By experiment, one obtains for Ni0.406Ir0.594 (2p3/2, relative to Fermi level, for Ni) a core-level binding energy of 852.38 eV. Measurements on NiO (1s, lattice O2-, slightly Ni-deficient NiO, for O) yield a core-level binding energy of 529.3 eV. By experiment, one obtains for SrTiO3 (2p3/2, for Ti) a core-level binding energy of 458 eV. Measurements on Ba (4p3/2, for Ba) yield a core-level binding energy of 178.6 eV. Measurements on NiFe2O4 (spinel, 2p1/2, for Ni) yield a core-level binding energy of 874.5 eV. Measurements on Na2Fe(NO)(CN)5(H2O)2 (N 1s, NO group, for N) yield a core-level binding energy of 403.9 eV. By experiment, one obtains for MnO (Mn 2p3/2, for Mn) a core-level binding energy of 640.6 eV. Measurements on Be ((0001) face, 1s, for Be) yield a core-level binding energy of 111.7 eV. Measurements on AlF3 (η (pyrochlore), Al 2s, main component, charge reference C 1s 285 eV, for Al) yield a core-level binding energy of 122.4 eV. By experiment, one obtains for Al2O3 (film, Al 2p, in mixed corrosion layer on steel, C 1s at 284.8 eV, for Al, 298 K) a core-level binding energy of 74.7 eV. Measurements on NH4ReO4 (4f7/2, for Re) yield a core-level binding energy of 46 eV. By experiment, one obtains for ZrO2 (film, O 1s, fitted component in mixed oxide-nitride coating, after sputtering, for O) a core-level binding energy of 530.8 eV.